Experiment gives CsEr(SO4)2(H2O)4 (P21/c, at 665 nm, middle principal value) a refractive index of 1.5.